Experimental results

Experiments find that Th (β cubic) has a melting point of 2023 K.

Experiments find that SnSe2 (congruent) has a melting point of 929 K.

Experiment gives La2Zr2O7 a melting point of 2573 K.

Experiment gives U0.3Pu0.7C (solidus) a melting point of 2148 K.

Experiments find that InHg6 has a melting point of 257.5 K.

Experiments find that In has a melting point of 429.2 K.

Experiment gives Lu (hcp) a melting point of 1925 K.

Experiment gives SrBr2 (β) a melting point of 930 K.